Values from experiment

SrBi5Ti4FeO18 (approximate) by measurement -> ferroelectric Curie temperature 580 °C
Sr4La2Ti4Nb6O30 by measurement -> ferroelectric Curie temperature -33 °C
(NH4)2SO4 (first-order transition) by measurement -> ferroelectric Curie temperature -49.5 °C
K0.5Na0.5NbO3 (doped with 0.5% MnO2) by measurement -> ferroelectric Curie temperature 416 °C
Pb0.98La0.02(Zr0.65Ti0.35)0.995O3 (ceramic, PLZT 2/65/35) by measurement -> ferroelectric Curie temperature 320 °C
LiTaO3 by measurement -> ferroelectric Curie temperature 603 °C
BiFeO3 (rhombohedrally distorted perovskite) by measurement -> ferroelectric Curie temperature 850 °C
Pb(Zn0.1667Nb0.3333Zr0.235Ti0.265)O3 (ceramic, perovskite, permittivity maximum at 1 kHz, diffuse transition, sintered at 900 C) by measurement -> ferroelectric Curie temperature 256 °C
Pb(Zr0.53Ti0.47)O3 (ceramic, mixed oxide, PbO precursor) by measurement -> ferroelectric Curie temperature 394 °C
BaTiO3 (perovskite, approximate, cubic to tetragonal transition) by measurement -> ferroelectric Curie temperature 120 °C
Bi3NbTiO9 (approximate) by measurement -> ferroelectric Curie temperature 900 °C
Bi0.37135Pb0.625475Sc0.365Ti0.62865Zn0.00635O3 (ceramic, perovskite) by measurement -> ferroelectric Curie temperature 428 °C
((Bi0.5Na0.5TiO3)0.94(Bi0.5Ag0.5TiO3)0.06)0.94(BaTiO3)0.06 by measurement -> ferroelectric Curie temperature 265 °C
SbSI (atmospheric pressure, from maximum of field shift of absorption edge) by measurement -> ferroelectric Curie temperature 25 °C
Pb(Sc0.5Ta0.5)O3 (film, sputtered 1.5 um film, listed for 4 V/um bias) by measurement -> ferroelectric Curie temperature 6 °C
BaTiO3 (perovskite, grown from potassium fluoride flux) by measurement -> ferroelectric Curie temperature 120 °C
Ba0.995Ce0.005Ti0.99875O3 (ceramic, at 1 kHz, spark plasma sintered, fine-grained, diffuse transition) by measurement -> ferroelectric Curie temperature 91 °C
NaNO2 (first-order transition) by measurement -> ferroelectric Curie temperature 160 °C
BaTiO3 (tetragonal, approximate; tetragonal to cubic) by measurement -> ferroelectric Curie temperature 120 °C
Pb0.88La0.12(Zr0.4Ti0.6)0.97O3 (ceramic, temperature of dielectric constant maximum) by measurement -> ferroelectric Curie temperature 145 °C
Ba0.76Bi0.12Na0.12TiO3 (ceramic) by measurement -> ferroelectric Curie temperature 146 °C
SrBi4Ti4O15 (ceramic, Aurivillius, orthorhombic, at 100 kHz, 98% dense) by measurement -> ferroelectric Curie temperature 539 °C
PbZrO3 (Curie temperature of antiferroelectric end member) by measurement -> ferroelectric Curie temperature 230 °C
Pb(Co0.3333Nb0.6667)O3 (perovskite) by measurement -> ferroelectric Curie temperature -98 °C
Sr0.07K0.45Bi0.47TiO3 (ceramic, perovskite) by measurement -> ferroelectric Curie temperature 296 °C
PbMg0.233Nb0.467Ti0.3O3 by measurement -> ferroelectric Curie temperature 130 °C
Ba0.94Sr0.06Zr0.18Ti0.82O3 (film, 3 um thick) by measurement -> ferroelectric Curie temperature 39 °C
KH2PO4 by measurement -> ferroelectric Curie temperature -148 °C
Pb1.1Ti0.1Nb1.9O6 (ceramic, orthorhombic, 94.9% dense) by measurement -> ferroelectric Curie temperature 563 °C
Bi0.7Ba0.3Fe0.7Ti0.3O3 (ceramic, coarse-grained) by measurement -> ferroelectric Curie temperature 514 °C
Ba0.67Sr0.33TiO3 by measurement -> ferroelectric Curie temperature 21 °C
Pb3CoNb2O9 (perovskite, relaxor, permittivity maximum) by measurement -> ferroelectric Curie temperature -98 °C